| compound | melting point [°C], lab-measured |
|---|---|
| PbAs2S4 (incongruent) | 305 |
| PbBr2 (PbCl2 structure) | 373 |
| Ru4Si3 | 1695 |
| Ni12P5 (incongruent, approximate) | 1150 |
| K3ScF6 | 1170 |
| La (γ) | 920 |
| Ca3Ga2Ge4O14 | 1370 |
| ZrC (congruent, approximate, from phase diagram) | 3500 |